Reported measurements

RbBr (298 K) was studied experimentally, and its density equals 3.351 g/cm³.